{"formula": "Mn1.62Fe1.38Al2Si3O12 (Ia-3d, garnet, displacement [001], along [110])", "source": "lab-measured", "transverse speed of sound [km/s]": 4.723}
{"formula": "CsCl (along [111], 293 K)", "source": "lab-measured", "transverse speed of sound [km/s]": 1.71}
{"formula": "Mg2SiO4 (Pnma, polycrystal, α (olivine), 298 K)", "source": "lab-measured", "transverse speed of sound [km/s]": 4.99}
{"formula": "ZnO (zincite, along c, 293 K)", "source": "lab-measured", "transverse speed of sound [km/s]": 2.84}
{"formula": "Fe2.22Mg0.39Ca0.21Mn0.18Al2Si3O12 (Ia-3d, garnet, along [100])", "source": "lab-measured", "transverse speed of sound [km/s]": 4.62}
{"formula": "Mg2SiO4 (Fd-3m, ringwoodite, isotropic aggregate, 298 K)", "source": "lab-measured", "transverse speed of sound [km/s]": 5.78}
{"formula": "WC (ceramic, hot-pressed, 2.8 wt% W2C, about 1% porosity)", "source": "lab-measured", "transverse speed of sound [km/s]": 4.3}
{"formula": "Fe2.28Mg0.63Ca0.09Al2Si3O12 (Ia-3d, garnet, displacement [001], along [110])", "source": "lab-measured", "transverse speed of sound [km/s]": 4.714}